Measured properties

## RbI (4s1/2, for I)
Experimental results
core-level binding energy: 186.1 eV